Laboratory data

[experimental] Tl (printed as conductivity, 298 K): resistivity = 17.9 μΩ cm
[experimental] Dy (P63/mmc, hcp, 298 K): resistivity = 90 μΩ cm
[experimental] NiSi2 (film, approximate, metal on poly-Si, sintered at 900 C): resistivity = 50 μΩ cm
[experimental] Pd0.2Ag0.8 (293 K): resistivity = 15 μΩ cm
[experimental] Ir (Fm-3m, A1, 273 K): resistivity = 4.58 μΩ cm
[experimental] Cr3C2 (rhombic): resistivity = 75 μΩ cm
[experimental] Al (average for commercial conductor): resistivity = 2.85 μΩ cm
[experimental] Cu0.480Ni0.520 (polycrystal, 400 K): resistivity = 49.5 μΩ cm
[experimental] Cu: resistivity = 1.6 μΩ cm
[experimental] Pr (polycrystal, 373.2 K): resistivity = 78 μΩ cm
[experimental] Sb (residual resistivity subtracted, 150 K): resistivity = 17.9 μΩ cm
[experimental] C (graphite, conductivity, natural crystals or HOPG, in the basal plane, 298 K): resistivity = 38.5 μΩ cm